Values from experiment

| composition | heat capacity [J/(mol K)], lab-measured |
|---|---|
| Li (mean value, about room temperature to 100 C) | 27.3 |
| Cu2GeS3 (high-temperature phase, 300 K) | 151 |
| Re (293 K) | 25.1 |
| Al (99.5% purity, 293 K) | 24.8 |
| WC (α, 298.15 K) | 35.1 |
| U (base-centred orthorhombic, 293 K) | 27.8 |
| ZnCl2 (298.15 K) | 76.57 |
| Li (Im-3m, bcc, 298.15 K) | 24.63 |
| Nb4AlC3 (P63/mmc, ceramic, Ti4AlN3 type, 298 K) | 158 |
| BiSe (298.15 K) | 55.5 |
| Cr3C2 (298 K) | 99.2 |
| Al2O3 (corundum, 293 K) | 78 |
| (Al2O3)1.74(GeO2) (ceramic, germanium mullite, 300 K) | 240 |
| Sm (R-3m, trigonal) | 29.53 |
| Bi (mean over range, 273 to 373 K) | 27.2 |
| MgMoO4 (C2/m, 298 K) | 111.17 |
| Al2O3 (ceramic, ceramic of density 3.61-3.67 g/cm3, 298 K) | 77 |
| Al (99.99% pure, 293 K) | 25.5 |
| SiO2 (amorphous, fused quartz, 300 K) | 44.7 |
| SiO2 (amorphous, fused silica, mean over 0-100 C, 273 to 373 K) | 43.8 |
| Fe3O4 (magnetite, 298 K) | 150.3 |
| CrCl2 (298 K) | 70.6 |
| Na2UO4 (α, 298.15 K) | 146.7 |
| HgBr2 (298 K) | 75.3 |